composition	linear thermal expansion coefficient (measured) [10⁻⁶/K]
SiC (ceramic, high temperature, printed as at 1260 K)	4.5
ZnF2 (P42/mnm, rutile, along a, 298 K)	9.7
BeO (in the basal plane, 301 to 525 K)	7.1
Al6Si2O13 (mullite, approximate mean lattice expansion up to 1000 °C)	5
LaBa0.5Sr0.25Ca0.25Co2O5 (ceramic, A-site ordered double perovskite, tetragonal, oxygen content 5+delta, 303 to 623 K)	16.7
Cu (238 K)	16.1
Al (commercial purity 99.5%, 293 K)	23.5
ZnS (FLIR grade, 473 K)	7.7
Zn (polycrystal, rolled sheet, approximate value, along rolling direction)	31
Hf (polycrystal, hcp, random orientation; commercially pure, 0.2-3% Zr, 293 to 1273 K)	6.1
Cu (293 to 373 K)	16.92
Al (polycrystal, 298 to 373 K)	22
Pt (293 K)	8.91
Al2O3 (ceramic, α)	6
Al2O3 (ceramic, 99.8% pure, zero porosity, 298 to 1273 K)	8.1
Ba3B6O12 (hexagonal, along a)	0.5
Al2O3 (ceramic, 99% alumina, 298 to 473 K)	6.7
Ta2Be17 (mean, 80-600 F, 300 to 589 K)	11.2
Li2B4O7 (along c, 293 to 308 K)	3.7
Al (only 400 C given, may be mean up to it, 673 K)	26.5
FeTe2 (along b, 300 K)	46
WSi2 (ceramic, mean up to 1783 K)	8.42
NH4H2AsO4 (mean from transition temperature to 25 C, along c, 216 to 298 K)	7.6
Al2O3 (ceramic, 99.8% Al2O3, 0.2% MgO, 96% dense, 293 to 673 K)	6.8